As measured, Mn0.78Pd0.22 (γ (fcc-type disordered alloy), approximate value) is found to have a Néel temperature of 290 K.

As measured, GdCu2Si2 (I4/mmm, ThCr2Si2 type) is found to have a Néel temperature of 13.5 K.

PrBa2Cu3O6 (Pr sublattice ordering, approximate) was studied experimentally, and its Néel temperature equals 10 K.

As measured, NdPd3S4 (NaPt3O4 type) is found to have a Néel temperature of 1.8 K.

Dy (hexagonal) was studied experimentally, and its Néel temperature equals 179 K.

As measured, FeO(OH) (akaganeite (beta), approximate, often lower with crystal water) is found to have a Néel temperature of 290 K.

Cs2FeF5(H2O) was studied experimentally, and its Néel temperature equals 2.4 K.

HoMnO3 (hexagonal, Mn3+ ordering) was studied experimentally, and its Néel temperature equals 75 K.

As measured, NH4FeF4 is found to have a Néel temperature of 134.9 K.

CrSBr (bulk transport device C) was studied experimentally, and its Néel temperature equals 133 K.

As measured, EuF2 (Fm-3m) is found to have a Néel temperature of 2 K.

GdOs2Si2 was studied experimentally, and its Néel temperature equals 26 K.

MnSb2O6 (powder, metastable trigonal P31m, weak magnetic field, approximate) was studied experimentally, and its Néel temperature equals 8.1 K.

MnO2 (pyrolusite) was studied experimentally, and its Néel temperature equals 90 K.

As measured, CuBrPb2Nb3O10 (P4/mmm, approximate) is found to have a Néel temperature of 6 K.

TbNiSn (Pnma, zero field) was studied experimentally, and its Néel temperature equals 18.5 K.